Measured properties

BaTiO3 (ceramic, BaTiO3-based transducer ceramic, poled) | measured | piezoelectric coefficient d33 190 pC/N